Experimental results

Q: What Young's modulus has been measured for Bi2O2Se?
A: 60 GPa.

Task: give the experimental result for ZrBe13 (polycrystal, 94.5% dense, contains BeO, 1643 K).
Answer: Young's modulus 138 GPa